Values from experiment

[measured] Cd (for Zn, in the basal plane, 428 to 593 K): activation energy of diffusion = 75.4 kJ/mol
[measured] NiS (for Ni, 723 to 873 K): activation energy of diffusion = 89.2 kJ/mol
[measured] Co (polycrystal, ferromagnetic region, for Co, 1045 to 1321 K): activation energy of diffusion = 273.8 kJ/mol
[measured] Zn (for Ni, along c, 564 to 664 K): activation energy of diffusion = 136.6 kJ/mol
[measured] BeO (for C, 1523 to 2073 K): activation energy of diffusion = 252.9 kJ/mol
[measured] Fe (ferrite (α), paramagnetic iron, for Mn, 1073 to 1173 K): activation energy of diffusion = 219.45 kJ/mol
[measured] UO2 (for Kr, 1173 to 1673 K): activation energy of diffusion = 334.94 kJ/mol
[measured] Fe (Fm-3m, polycrystal, γ, for Pt, 1233 to 1533 K): activation energy of diffusion = 296 kJ/mol
[measured] Ge (diamond cubic, for Ge): activation energy of diffusion = 290 kJ/mol
[measured] Zr (P63/mmc, α (hcp), for O): activation energy of diffusion = 213 kJ/mol
[measured] InAs (for As, 1000 to 1200 K): activation energy of diffusion = 432 kJ/mol
[measured] Fe0.9669Cr0.0331 (polycrystal, for Cr, 1223 to 1473 K): activation energy of diffusion = 273.8 kJ/mol
[measured] Ag (Fm-3m, fcc, for Ag): activation energy of diffusion = 184.6 kJ/mol
[measured] MgO (polycrystal, tracer, sintered, pO2 40 torr, for O, 1323 to 1711 K): activation energy of diffusion = 252 kJ/mol
[measured] Cr0.2Ni0.8 (polycrystal, for Ni, 1123 to 1473 K): activation energy of diffusion = 259 kJ/mol
[measured] Co0.9478Mn0.0522 (polycrystal, Curie temperature to 1473 K, for Mn): activation energy of diffusion = 256.7 kJ/mol
[measured] Fe (for H, 350 K): activation energy of diffusion = 7.6 kJ/mol
[measured] Fe (γ (austenite), for C): activation energy of diffusion = 140 kJ/mol
[measured] Ti (β, for Ti): activation energy of diffusion = 131 kJ/mol
[measured] Cu (fcc, for H): activation energy of diffusion = 38.9 kJ/mol
[measured] V0.01Zr0.99 (polycrystal, for Zr, 1166 to 1480 K): activation energy of diffusion = 111.95 kJ/mol
[measured] Hf (Im-3m, β (bcc, A2), for Hf, 2012 to 2351 K): activation energy of diffusion = 159.2 kJ/mol
[measured] Zr (P63/mmc, alpha, for N): activation energy of diffusion = 231.8 kJ/mol
[measured] Ni (for Ti, 1400 to 1600 K): activation energy of diffusion = 257 kJ/mol
[measured] Li (second of two exponential terms, 6Li tracer, for Li, 220 to 454 K): activation energy of diffusion = 76.2 kJ/mol
[measured] Nb0.65U0.35 (polycrystal, for Nb, 1473 to 1773 K): activation energy of diffusion = 324.5 kJ/mol
[measured] Cu (for Pd, 1080 to 1329 K): activation energy of diffusion = 227.6 kJ/mol
[measured] U0.9Zr0.1 (polycrystal, for U, 1073 to 1313 K): activation energy of diffusion = 92.1 kJ/mol
[measured] Pu (ε, interdiffusion, 0.48-2.6 at.% Ga, for Ga, 833 to 913 K): activation energy of diffusion = 55.3 kJ/mol
[measured] Cu (for Fe, 1005 to 1297 K): activation energy of diffusion = 215.6 kJ/mol
[measured] (ZrO2)0.1(Y2O3)0.9 (polycrystal, 10.0 mol% ZrO2-doped Y2O3, from only two temperatures, oxygen pressure 150 Torr, for O, 1695 to 1876 K): activation energy of diffusion = 209 kJ/mol
[measured] Fe0.815Cr0.185 (for Cr, 1173 to 1673 K): activation energy of diffusion = 219.8 kJ/mol